- UB4 (tetragonal): density (measured) 9.425 g/cm³
- MnSO4(H2O)4 (P21/c, ilesite, from X-ray cell): density (measured) 2.26 g/cm³
- NaBF4 (Cmcm, ferruccite, calculated from unit cell): density (measured) 2.511 g/cm³
- NaI (cubic, 277 K): density (measured) 3.665 g/cm³
- Cs2Ca2V10O28(H2O)10: density (measured) 3.04 g/cm³
- MgB2 (P6/mmm, powder, AlB2 type, calculated from lattice constants): density (measured) 2.633 g/cm³
- As2S3 (orpiment, specific gravity): density (measured) 3.49 g/cm³
- Al6(SeO3)3(SiO3(OH))(OH)9(H2O)10 (petermegawite, calculated from X-ray cell): density (measured) 2.32 g/cm³
- GaN (P63mc, wurtzite, 300 K): density (measured) 6.15 g/cm³
- ZnS (sphalerite): density (measured) 4.06 g/cm³
- PbTeO3 (cubic, directly measured density): density (measured) 7.39 g/cm³
- Fe2(SO4)3(H2O)9 (paracoquimbite, from specific gravity): density (measured) 2.11 g/cm³
- RbIO4 (tetragonal, 289 K): density (measured) 3.918 g/cm³
- Ca6Si6O17(OH)2 (xonotlite): density (measured) 2.71 g/cm³
- Nb2GaC (P63/mmc, theoretical density from lattice parameters): density (measured) 7.73 g/cm³
- LaRhO3 (perovskite, from unit-cell volume): density (measured) 7.866 g/cm³